Reported measurements

compound	unit cell (experimental)
La(OH)3 (P63/m, hexagonal)	a = 6.523 Å, c = 3.855 Å